Experimental results

In the laboratory, Co shows a bulk modulus of 183 GPa.

According to lab measurements, AlN (hexagonal) has a bulk modulus of 208 GPa.